{"formula": "Si (electron-irradiated, Al-doped, for aluminium-related defect (self-interstitial exchanged with substitutional Al))", "source": "measured", "defect level above the valence band [eV]": 0.39}